Measured properties

Task: give the experimental result for Ni (Fm-3m, fcc, 300 K).
Answer: elastic constant C12 150 GPa

Task: give the experimental result for HIO3 (α).
Answer: elastic constant C12 16.1 GPa

Q: What elastic constant C12 has been measured for Mg1.84Fe0.16SiO4 (olivine, olivine, 92% forsterite, 298 K)?
A: 66.4 GPa.

Q: What elastic constant C12 has been measured for CsCl?
A: 9 GPa.

Q: What elastic constant C12 has been measured for CsBr (80 K)?
A: 10.01 GPa.

Q: What elastic constant C12 has been measured for KBr?
A: 5.6 GPa.

Task: give the experimental result for NaBrO3.
Answer: elastic constant C12 16.28 GPa

Task: give the experimental result for Fe (Fm-3m, γ (fcc), adiabatic, approximate, 1428 K).
Answer: elastic constant C12 122 GPa

Task: give the experimental result for (NH4)2SO4.
Answer: elastic constant C12 14.1 GPa

Task: give the experimental result for RbBr (Fm-3m, NaCl structure, adiabatic, 4.2 K).
Answer: elastic constant C12 4.74 GPa

Q: What elastic constant C12 has been measured for MgSiO3 (perovskite, adiabatic, 298 K)?
A: 144 GPa.

Q: What elastic constant C12 has been measured for KI (295.55 K)?
A: 4 GPa.

Task: give the experimental result for AlAs.
Answer: elastic constant C12 57 GPa

Task: give the experimental result for MgSiO3 (ilmenite).
Answer: elastic constant C12 168 GPa

Task: give the experimental result for NaCl (average of 17 experimental data sets).
Answer: elastic constant C12 12.9 GPa

Q: What elastic constant C12 has been measured for LiF (cubic, 298 K)?
A: 45.6 GPa.

Q: What elastic constant C12 has been measured for Mo (Im-3m, bcc, 300 K)?
A: 161 GPa.

Task: give the experimental result for NaF (Fm-3m, rock salt).
Answer: elastic constant C12 25.6 GPa

Q: What elastic constant C12 has been measured for CaF2 (cubic, 298 K)?
A: 46 GPa.

Task: give the experimental result for KCl (cubic, 298 K).
Answer: elastic constant C12 7.11 GPa

Q: What elastic constant C12 has been measured for NaCl (adiabatic, 300 K)?
A: 13 GPa.

Task: give the experimental result for Ti (P63/mmc, hcp, 298 K).
Answer: elastic constant C12 92 GPa

Q: What elastic constant C12 has been measured for Cs (Im-3m, bcc, 298 K)?
A: 2.1 GPa.

Q: What elastic constant C12 has been measured for CsCl (Pm-3m, cesium chloride)?
A: 9.2 GPa.

Q: What elastic constant C12 has been measured for Al (500 K)?
A: 58.62 GPa.

Task: give the experimental result for MgO (1300 K).
Answer: elastic constant C12 98.1 GPa

Task: give the experimental result for (NH4)2SO4 (293 K).
Answer: elastic constant C12 16.51 GPa

Task: give the experimental result for CaF2 (295.5 K).
Answer: elastic constant C12 44.62 GPa

Task: give the experimental result for NaMgF3 (orthorhombic perovskite, 298 K).
Answer: elastic constant C12 50 GPa

Q: What elastic constant C12 has been measured for PbS?
A: 38 GPa.

Task: give the experimental result for CdS (298 K).
Answer: elastic constant C12 50.4 GPa

Q: What elastic constant C12 has been measured for NaCl (600 K)?
A: 13.2 GPa.